Reported measurements

Experiment gives Mg(OH)2 a refractive index of 1.6.
Experiment gives PbS (at 632.8 nm) a refractive index of 4.3.
Experiments find that Ca4Al2(OH)12SO4(H2O)6 (at 589 nm, least principal value) has a refractive index of 1.5.
Experiment gives KH2PO4 (tetragonal, ordinary ray, zero field, in the basal plane) a refractive index of 1.5.
Experiments find that BAs (F-43m, at 657 nm, zincblende, 298 K) has a refractive index of 3.3.
Experiments find that Zn2SiO4 (at 589 nm, willemite, along c) has a refractive index of 1.7.
Experiments find that BaF2 (film, visible) has a refractive index of 1.4.
Experiment gives C (Fd-3m, at 520 nm, diamond) a refractive index of 2.4.
Experiment gives BeAl2O4 (at 589 nm, chrysoberyl, colorless natural crystal, middle principal value) a refractive index of 1.7.
Experiments find that Al2Si2O5(OH)4 (at 589 nm, kaolinite, greatest principal value) has a refractive index of 1.6.
Experiments find that KCl (Fm-3m, at 589.33 nm, sylvite, in air) has a refractive index of 1.5.
Experiments find that C (Fd-3m, at 400 nm, diamond, read from a plotted curve) has a refractive index of 2.5.
Experiments find that Bi (at 589 nm) has a refractive index of 1.8.
Experiments find that Na2ZrSi6O15(H2O)3 (Pmc21, at 589 nm, elpidite, middle principal value) has a refractive index of 1.6.
Experiments find that Na2Al2Si3O10(H2O)2 (at 589 nm, natrolite, single value listed for anisotropic crystal) has a refractive index of 1.5.
Experiments find that Ni6Fe2(SO4)(OH)16(H2O)7 (at 589 nm, hydrohonessite, along c) has a refractive index of 1.6.
Experiment gives Be3Al2Si6O18 (P6/mcc, at 589 nm, beryl, natural heliodor, 0.64 wt% Fe2O3, alkali-free, in the basal plane) a refractive index of 1.6.
Experiments find that Na4B10O17(H2O)4 (at 589 nm, biringuccite, greatest principal value) has a refractive index of 1.6.
Experiment gives Cr2O3 (powder, at 671 nm, fine crystalline aggregate, lithium light) a refractive index of 2.5.
Experiments find that CsI (at 4300 nm) has a refractive index of 1.7.
Experiment gives SiO2 (at 589 nm, cristobalite, single value for anisotropic crystal) a refractive index of 1.5.
Experiment gives HFe(SO4)2(H2O)4 (at 589 nm, rhomboclase, greatest principal value) a refractive index of 1.6.
Experiments find that U (at 488 nm) has a refractive index of 2.4.
Experiment gives KAuBr4 (at 589 nm, greatest principal value) a refractive index of 2.2.
Experiments find that (NH4)2SO4 (at 589 nm, greatest principal value, 298 K) has a refractive index of 1.5.
Experiment gives TlClO4 (at 589 nm, orthorhombic, middle principal value) a refractive index of 1.6.
Experiment gives S (at 589 nm, orthorhombic, greatest principal value) a refractive index of 2.2.
Experiments find that MnFe2O4 (Fd-3m, at 589 nm, jacobsite, spinel) has a refractive index of 2.3.
Experiment gives SbSI (greatest principal value) a refractive index of 3.8.
Experiment gives KAlSi3O8 (at 589 nm, sanidine, middle principal value) a refractive index of 1.5.
Experiment gives Cu2Mg2(PO4)2(OH)2(H2O)5 (C2/c, at 589 nm, nissonite, greatest principal value) a refractive index of 1.6.
Experiments find that SiO2 (at 589 nm, tridymite M (monoclinic), natural, middle principal value) has a refractive index of 1.5.